Values from experiment

In the laboratory, IBr (intramolecular, for I-Br) shows a bond length of 2.524 Å.
According to lab measurements, C (graphite, for C-C, in the basal plane) has a bond length of 1.43 Å.
In the laboratory, Zn4Sb3 (β, shorter Sb2-Sb2 distance in chains, for Sb-Sb) shows a bond length of 2.82 Å.
In the laboratory, CsH (for Cs-H) shows a bond length of 3.195 Å.
In the laboratory, TlI (Cmcm, B33, shortest of five, for Tl-I) shows a bond length of 3.346 Å.
According to lab measurements, Mg(HSeO4)2 (mean, O coordinated by one metal atom, not H-bonded, for Se-O) has a bond length of 1.61 Å.
According to lab measurements, Ba(N3)2 (within the azide ion, for N-N) has a bond length of 1.166 Å.
In the laboratory, LiAlSiO4 (β-eucryptite, mean, tetrahedral Li3 site, for Li-O) shows a bond length of 2.017 Å.
According to lab measurements, NH4F (P63mc, wurtzite, for N-F) has a bond length of 2.71 Å.
According to lab measurements, Sr2Fe0.9V0.1MoO6 (I4/m, powder, double perovskite, Fe-O(1), 2 bonds per octahedron, for Fe-O, 300 K) has a bond length of 1.98 Å.
According to lab measurements, UAl2Cu (I4/mmm, TiAl3 type, for Al-Al) has a bond length of 2.727 Å.
In the laboratory, Ca5(PO4)3Cl (P63/m, chlorapatite, mean of nine, Ca1 site, for Ca-O) shows a bond length of 2.545 Å.
In the laboratory, Ca3Al2(SiO4)3 (grossular, mean over octahedral site, for Al-O) shows a bond length of 1.93 Å.
In the laboratory, BaTiO3 (tetragonal, Ba-OI distance, for Ba-O, 291 K) shows a bond length of 2.82 Å.
According to lab measurements, CuCl2 (distorted CdI2 type, 4 short bonds of distorted octahedron, for Cu-Cl) has a bond length of 2.3 Å.
In the laboratory, OsSi2 (Cmce, OsSi2 type, shortest of several Si-Si distances, for Si-Si, 298 K) shows a bond length of 2.509 Å.